Values from experiment

In the laboratory, NaCl (Fm-3m, halite, 298 K) shows a density of 2.17 g/cm³. According to lab measurements, NaNO3 (given as specific gravity) has a density of 2.26 g/cm³. According to lab measurements, Ag2Se has a density of 8.2 g/cm³. In the laboratory, Cu (near STP) shows a density of 8.96 g/cm³. According to lab measurements, CdHg(SCN)4 (tetragonal) has a density of 3.254 g/cm³. According to lab measurements, Ag2S (P21/c, acanthite) has a density of 7.21 g/cm³. According to lab measurements, Cs2SO4 (288 to 298 K) has a density of 4.24 g/cm³. According to lab measurements, Pb (standard conditions) has a density of 11.34 g/cm³. In the laboratory, InAs (cubic, 300 K) shows a density of 5.667 g/cm³. In the laboratory, BaAg (Pnma, FeB type) shows a density of 5.68 g/cm³. In the laboratory, Be (polycrystal, commercial grade I-70) shows a density of 1.85 g/cm³. According to lab measurements, Pr (β, cubic) has a density of 6.64 g/cm³.